compound	core-level binding energy (measured) [eV]
HfO2 (amorphous, film, 4f7/2, C 1s at 284.8 eV, for Hf)	17.5
CuCl (film, γ, Cl 2p3/2, Ar-sputtered, 500 ALD cycles, for Cl)	199.6
Ni (2s1/2, for Ni)	1008
Pd (3d5/2, higher-binding-energy of two surface/bulk components, for Pd)	334.92
Tb (4p3/2, for Tb)	284
Nd2(SO4)3(H2O)8 (3d5/2, relative to vacuum level, for Nd)	990
C (pyrolytic carbon, 1s, main peak, oxygen plasma-treated surface, flood gun on, for C)	284
SiC (F-43m, film, 3C, 1s, for C)	283.3
LaMnO3.15 (powder, perovskite, 2p3/2, C 1s at 284.8 eV, for Mn, 298 K)	641.6
Fe (2p3/2, approximate, metal peak under surface oxide, for Fe)	706.8
LiAlH4 (2p, for Al)	75.8
Fe3O4 (2p1/2, peak maximum of mixed Fe2+ and Fe3+, for Fe)	723.5
BaCO3 (powder, 3d5/2, for Ba)	780.7
Fe (Fe 2p3/2, for Fe)	706.9
CsI (3p3/2, for Cs)	999.4
TiO2 (2p3/2, for Ti)	458.8
BaSO4 (3p1/2, for Ba)	1137
WSe2 (monolayer, 3d3/2, undoped, for Se)	56
Cu (2p3/2, spectrometer calibration line, for Cu)	932.7
Ti (2p1/2, for Ti)	460.1
CaZrO3 (3p, C1s at 285.0 eV, for Ca)	24.8
Gd (4p3/2, for Gd)	272
Er (4d5/2, for Er)	167.6
Zn (2s, relative to Fermi level, for Zn)	1196.2
BeO (O 1s, for O)	530.8
AlN (film, N 1s, sputtered film on M2 steel, C 1s at 284.8 eV, for N)	396.8
NdBa0.5Sr0.5Co2O5.49 (P4/mmm, tetragonal double perovskite, O 1s, lattice oxygen component, for O)	528.8
Zn(OH)2 (Zn 2p, component in corrosion layer on steel, for Zn)	1022.9
V (L2 (2p1/2), relative to Fermi level, for V)	519
Rh (Rh 3d5/2, for Rh)	307.3
KSbF6 (2p3/2, for K)	293.7
NiO (O 1s, for O)	529.7